Laboratory data

By experiment, one obtains for GaAs (acceptor, one of two Cu levels listed, for Cu) a defect level above the valence band of 150 meV.